$E_g$(SrSn(PO4)2) = 3.76 eV. For MoO3, $E_g$ = 3.0 eV.